Values from experiment

As measured, InTi5Sb2 (tetragonal) is found to have a unit cell of a = 10.738 Å, c = 5.501 Å. As measured, Mn (I-43m, α, 293 K) is found to have a unit cell of a = 8.911 Å. Ca6(SiO4)(Si3O10) (kilchoanite) was studied experimentally, and its unit cell equals a = 11.42 Å, b = 5.09 Å, c = 21.95 Å. Pt5Al3 (orthorhombic) was studied experimentally, and its unit cell equals a = 5.413 Å, b = 10.73 Å, c = 3.95 Å. As measured, La0.3Sr0.7Al0.65Ta0.35O3 (perovskite, averaged pseudo-cubic lattice constant) is found to have a unit cell of a = 3.868 Å. LiNH2BH3(NH3BH3) was studied experimentally, and its unit cell equals a = 7.054 Å, b = 14.813 Å, c = 5.131 Å. EuB6 (cubic, CsCl type) was studied experimentally, and its unit cell equals a = 4.178 Å. ErFeMnH4.6 was studied experimentally, and its unit cell equals a = 8.004 Å. As measured, BaPd(CN)4(H2O)4 (monoclinic cell) is found to have a unit cell of a = 11.98 Å, b = 13.83 Å, c = 6.73 Å. NbB2 (P6/mmm, ε, AlB2 type) was studied experimentally, and its unit cell equals a = 3.089 Å, c = 3.3 Å. PrB6 (Pm-3m, CaB6 type) was studied experimentally, and its unit cell equals a = 4.131 Å. As measured, Cs2O3 (I-43d, Pu2C3 type) is found to have a unit cell of a = 9.88 Å. As measured, CeFe11Ti (I4/mmm, ThMn12 type) is found to have a unit cell of a = 8.53 Å, c = 4.78 Å. Yb0.5Eu0.5Fe2O4 (R-3m) was studied experimentally, and its unit cell equals a = 3.486 Å, c = 24.92 Å. LiFeO2 (Fm-3m, NaCl type, cations randomly distributed) was studied experimentally, and its unit cell equals a = 4.14 Å. As measured, Zn(NH3)4I2 (Pmnb setting) is found to have a unit cell of a = 7.538 Å, b = 10.396 Å, c = 13.098 Å. FeAl7(PO4)4(PO3OH)2(OH)8(H2O)16 (matulaite) was studied experimentally, and its unit cell equals a = 10.604 Å, b = 16.608 Å, c = 20.647 Å. Zr (P63/mmc, alpha, hcp) was studied experimentally, and its unit cell equals a = 3.231 Å, c = 5.146 Å. As measured, CuGe2P3 is found to have a unit cell of a = 5.368 Å. As measured, Rb2Mg2(SO4)3 (P213, langbeinite) is found to have a unit cell of a = 10.005 Å. As measured, Hf (P63/mmc, hcp) is found to have a unit cell of a = 3.195 Å, c = 5.055 Å. YAlO3 (orthorhombic perovskite, Nd-doped) was studied experimentally, and its unit cell equals a = 5.18 Å, b = 5.33 Å, c = 7.37 Å. Na4Zr2Si8O22 (vlasovite) was studied experimentally, and its unit cell equals a = 10.98 Å, b = 10 Å, c = 8.52 Å. ZrSe3 (ZrSe3 type, monoclinic) was studied experimentally, and its unit cell equals a = 5.41 Å, b = 3.77 Å, c = 9.45 Å.